composition	elastic constant C12 (measured) [GPa]
Ag (cubic, 298 K)	92
CdS (greenockite, constant electric field, 298 K)	50.4
LiTaO3 (trigonal, 293 K)	52.3
W (Im-3m, bcc)	203
Be (hexagonal, 293 K)	26.7
KNbO3 (cubic)	80
NdB6 (200 K)	73
NaCl (Fm-3m, rocksalt, adiabatic, 270 K)	13